Measured properties

compound & method & unit cell \\
\hline
Mg10Si3O14(OH)4 (superhydrous phase B, 300 K) & experiment & c = 8.72 Å \\
YO1.335 (P-3m1, film, hexagonal, phase in plasma-sprayed ZrO2-Y2O3 coating) & experiment & a = 3.88 Å, c = 6.03 Å \\
PH4I (B25) & experiment & a = 6.35 Å, c = 4.63 Å \\
V2F5 (tetragonal) & experiment & a = 4.77 Å, c = 3.2 Å \\